Measured properties

Task: give the experimental result for LiI (Fm-3m, NaCl structure, 303 to 423 K).
Answer: activation energy of ionic conduction 0.36 eV

Task: give the experimental result for Sr8La1.5Nd0.5(PO4)4(SiO4)2F2 (ceramic, apatite, from Arrhenius plot of sigma*T, sintered 72-83% dense, for F).
Answer: activation energy of ionic conduction 0.95 eV

Q: What activation energy of ionic conduction has been measured for SrBi2Ta2O9 (ceramic, intrinsic region, for O, 573 to 973 K)?
A: 0.76 eV.

Task: give the experimental result for KCl (extrinsic, low-temperature range).
Answer: activation energy of ionic conduction 0.89 eV